Laboratory data

By experiment, one obtains for K (heat of sublimation) a cohesive energy of 21 kcal/mol.
By experiment, one obtains for Ag (heat of vaporization at 298 K, 298 K) a cohesive energy of 67.9 kcal/mol.
By experiment, one obtains for Sn (standard enthalpy of formation of gaseous atoms) a cohesive energy of 72.2 kcal/mol.
By experiment, one obtains for Cd (298 K) a cohesive energy of 27 kcal/mol.
Measurements on Nb (heat of atomization at 25 C, 298 K) yield a cohesive energy of 177.5 kcal/mol.
Measurements on Be (heat of sublimation) yield a cohesive energy of 77.9 kcal/mol.
Measurements on S (heat of sublimation to monatomic gas, 298 K) yield a cohesive energy of 66.6 kcal/mol.
Measurements on Te (heat of atomization of the element) yield a cohesive energy of 47.6 kcal/mol.